GaPt
Band gap: 0 eV

platinum disulphide (PtS₂)
Band gap: 0.95 eV